Measured properties

## KC8 (stage 1, along c, 298 K)
Lab-measured results
longitudinal speed of sound: 4.9 km/s

## LiIO3 (hexagonal, Hill average of measured adiabatic single-crystal elastic constants, 298 K)
Lab-measured results
longitudinal speed of sound: 3.9 km/s

## NaCl (Fm-3m, rock salt, along [100])
Lab-measured results
longitudinal speed of sound: 4.8 km/s

## CrFeCoNi (polycrystal, fcc)
Lab-measured results
longitudinal speed of sound: 5.9 km/s

## Cu0.71Zn0.29 (298 K)
Lab-measured results
longitudinal speed of sound: 4.7 km/s

## NaBrO3 (along [111], 298 K)
Lab-measured results
longitudinal speed of sound: 3.9 km/s

## NH4Cl (Pm-3m, CsCl type, hypersonic, at 17.198 GHz, along [110], 297 K)
Lab-measured results
longitudinal speed of sound: 4.7 km/s

## ZnSe (cubic, along [100], 298 K)
Lab-measured results
longitudinal speed of sound: 4.1 km/s

## SrSO4 (celestite, isotropic polycrystal average)
Lab-measured results
longitudinal speed of sound: 5.3 km/s

## Zn (polycrystal, 293 K)
Lab-measured results
longitudinal speed of sound: 4.2 km/s

## Mg1.8Fe0.2SiO4 (Pnma, olivine)
Lab-measured results
longitudinal speed of sound: 8.3 km/s

## CdTe (F-43m, zincblende, 300 K)
Lab-measured results
longitudinal speed of sound: 3.4 km/s

## Fe (quasi-isotropic, 298 K)
Lab-measured results
longitudinal speed of sound: 5.9 km/s

## InP (F-43m, zincblende, derived from measured stiffnesses and density, along [111], 300 K)
Lab-measured results
longitudinal speed of sound: 5.2 km/s

## C (Fd-3m, diamond, 298 K)
Lab-measured results
longitudinal speed of sound: 18 km/s

## SiO2 (amorphous, 298 K)
Lab-measured results
longitudinal speed of sound: 5.8 km/s

## Er0.9Pr0.1Ba2Cu3O6.9 (ceramic, 123, corrected for porosity, 10 MHz, 80 K)
Lab-measured results
longitudinal speed of sound: 4.6 km/s

## BeO (density 2.84 g/cm3, not fully dense)
Lab-measured results
longitudinal speed of sound: 12 km/s

## KCl (Fm-3m, sylvite)
Lab-measured results
longitudinal speed of sound: 3.9 km/s

## LiNbO3 (Z-cut, along c)
Lab-measured results
longitudinal speed of sound: 7.3 km/s

## Mo
Lab-measured results
longitudinal speed of sound: 6.6 km/s

## Re (hexagonal, along c, 293 K)
Lab-measured results
longitudinal speed of sound: 5.9 km/s

## MgBaF4 (orthorhombic, Hill average of measured single-crystal constants, 293 K)
Lab-measured results
longitudinal speed of sound: 4.8 km/s

## Fe3Al2(SiO4)3 (Ia-3d, almandine (garnet))
Lab-measured results
longitudinal speed of sound: 8.4 km/s